Values from experiment

formula	density (measured) [g/cm³]
TeO3	5.1
Fe2(Mo2O7)(SeO3)2(H2O) (C2/c, calculated from cell)	4.223
BaS (printed as specific gravity, 288 K)	4.25
K2U4O11Cl4(H2O)7 (P-1)	4.1